By experiment, one obtains for BiOCl (undoped reference sample) a band gap of 3.21 eV.
Measurements on LiInSe2 yield a band gap of 2.85 eV.
Measurements on CuGaSe2 (film, chalcopyrite, polycrystalline absorber film, Cu content varied) yield a band gap of 1.6 eV.
By experiment, one obtains for In2S3 (β, indirect) a band gap of 2.1 eV.
By experiment, one obtains for InSb (F-43m, zinc blende) a band gap of 0.24 eV.
By experiment, one obtains for BeO (wurtzite) a band gap of 10.6 eV.
By experiment, one obtains for GaN (F-43m, zinc blende, direct, 0 K) a band gap of 3.28 eV.
Measurements on GaAs0.7P0.3 (direct) yield a band gap of 1.8 eV.
Measurements on BaS (indirect, X-Γ, 2 K) yield a band gap of 3.81 eV.
Measurements on ZnSnAs2 (I-42d, chalcopyrite, direct, 300 K) yield a band gap of 0.73 eV.
Measurements on Te (trigonal, direct, 300 K) yield a band gap of 0.33 eV.
By experiment, one obtains for KNdTa2O7 (powder) a band gap of 4.38 eV.
Measurements on MoSe2 (bulk, 298 K) yield a band gap of 1.1 eV.
By experiment, one obtains for AlN (P63mc, wurtzite, direct, 0 K) a band gap of 6.23 eV.
By experiment, one obtains for BaB2O4 a band gap of 6.2 eV.
Measurements on InSb yield a band gap of 0.18 eV.
By experiment, one obtains for PbS (Fm-3m, rocksalt (B1)) a band gap of 0.38 eV.
By experiment, one obtains for P (Cmce, film, black phosphorus, 46 nm thick flake, photoluminescence, 300 K) a band gap of 0.33 eV.
Measurements on PbTe (direct, at L point, 300 K) yield a band gap of 0.3 eV.
By experiment, one obtains for ZnS (direct, 0 K) a band gap of 3.7 eV.
Measurements on ZnS (β, 300 K) yield a band gap of 3.54 eV.
Measurements on Ga2O3 (ε (hexagonal)) yield a band gap of 4.9 eV.
By experiment, one obtains for Cu2O (0 K) a band gap of 2.17 eV.
Measurements on CsSb yield a band gap of 0.63 eV.